Reported measurements

formula	static permittivity (lab-measured)
La0.75Mg0.5Nb0.25W0.25O3 (ceramic, at microwave frequency)	25
TiO2 (I41/amd, film, anatase, 19 nm MOCVD film on silicon, annealed at 750 C in O2)	30
Ta2O5 (amorphous, film)	26
Pb0.45Ca0.55Fe0.5Nb0.5O3 (ceramic, perovskite, at microwave frequency)	91
BeO (ceramic, 99% beryllia microwave substrate)	6.8
CuCl (cubic, -43m, clamped)	8.3
PbZr0.52Ti0.48O3 (ceramic, doped 1.0 mol% La, sintered density 7.43 g/cm3)	1780
RbH2AsO4 (tetragonal, point group -42m, clamped, in the basal plane)	39
(K0.475Na0.475Li0.05)(Nb0.92Ta0.05Sb0.03)O3 (ceramic, at 1 kHz, poled, with 0.4 wt% CeO2 and 0.4 wt% MnO2 added)	1150
CaGeO3 (ceramic, at 10 GHz)	8.9
K5Sr22Nb51O152 (tetragonal tungsten bronze, single domain, at 15 kHz, along c, 295 K)	820
SrSO4 (orthorhombic, along [100], 298 K)	7.51
(Pb0.25Ca0.75)(Ca0.33Nb0.67)O3 (ceramic, perovskite, at microwave frequencies, over 94% dense)	41.97
CdS (labelled cubic but constants have hexagonal symmetry, along a, 298 K)	9.4
BaTiO3 (mechanically clamped (constant strain), along c)	109
CsH3(SeO3)2 (tensor component eps11, at 100 kHz, 273 K)	80
Pb0.35Ca0.65(Ca0.33Nb0.67)O3 (ceramic, perovskite, microwave frequency, >94% dense)	51.45
Sr2KNb5O15 (tetragonal tungsten bronze, along c)	430
La0.5Na0.5TiO3 (ceramic, microwave frequency)	122
CaMg(CO3)2 (R-3, dolomite)	8.45
MgO (at 1-30 GHz)	10
AlN (P63mc, ceramic, wurtzite, hot-pressed, at 8.5 GHz, 300 K)	8.5
Si3N4 (hexagonal)	8.4
Ga2O3	11
ZnTe (cubic, 300 K)	10.4
Pb5(PO4)3Cl (pyromorphite, at 75 cm wavelength, in the basal plane)	26
Al2O3 (sapphire, at 1 MHz)	10.4
Al2O3 (R-3c, α)	9.5
InSb (F-43m, zincblende)	16.8
AlN (ceramic, commercial sintered substrate)	8.7
SiO2 (eps11, at 94 GHz, along a, 298 K)	4.42
RbH2AsO4 (tetragonal, along a)	54.5